Measured properties

composition & method & refractive index \\
\hline
Sb (at 650 nm, in the basal plane) & experiment & 2 \\
TiO2 (I41/amd, film, at 546 nm, anatase, reactively evaporated from Ti3O5 at 450 C) & experiment & 2.3 \\
NaNO2 (at 589 nm, greatest principal value) & experiment & 1.7 \\
(NH4)2MnCl4(H2O)2 (at 589 nm, in the basal plane) & experiment & 1.6 \\
La2Si2O7 (at 589 nm, least principal value) & experiment & 1.8 \\
(NH4)2Cu(SO4)2(H2O)6 (at 589 nm, Tutton's salt, least principal value) & experiment & 1.5 \\
HgS (at 10000 nm, cinnabar, in the basal plane) & experiment & 2.6 \\
MnFe2(PO4)2(OH)2(H2O)6 (P-1, at 589 nm, strunzite, least principal value) & experiment & 1.6 \\
MgF2 (film, at 550 nm) & experiment & 1.4 \\
LiAlSiO4 (at 589 nm, greatest principal value) & experiment & 1.6 \\
CaSiO3 (P-1, at 589 nm, α, greatest principal value) & experiment & 1.6 \\
SiC (F-43m, at 691 nm, 3C) & experiment & 2.6 \\
Na2SO4(H2O)10 (at 589 nm, monoclinic, anisotropic crystal) & experiment & 1.4 \\
C (Fd-3m, at 1200 nm, diamond) & experiment & 2.4 \\
ZnSe (F-43m, at 546 nm, zincblende, 298 K) & experiment & 2.7 \\
RbAl(SO4)2(H2O)12 (at 656 nm, alum, relative to air, 280 to 294 K) & experiment & 1.5 \\
Be3Al2Si6O18 (at 589 nm, beryl, along c) & experiment & 1.6 \\
MgCO3(H2O)5 (at 589 nm, lansfordite, monoclinic, least principal value) & experiment & 1.5 \\
Pt(NH3)2(NO2)2 (at 589 nm, greatest principal value) & experiment & 1.8 \\
AgCN (at 589 nm, least principal value) & experiment & 1.7 \\
Li(N2H5)BeF4 (at 644 nm, along c, 298 K) & experiment & 1.4 \\
SiC & experiment & 2.6 \\
SiO2 (at 589 nm, low-temperature tridymite, least principal value) & experiment & 1.5 \\
Pb9Ag3Cu8Cl21(OH)16(H2O) (at 589 nm, boleite, in the basal plane) & experiment & 2 \\